According to lab measurements, Se (along c, 273.2 K) has a thermal conductivity of 0.048 W/(cm K).
According to lab measurements, NaF (low-temperature peak maximum of an exceptionally pure crystal) has a thermal conductivity of 240 W/(cm K).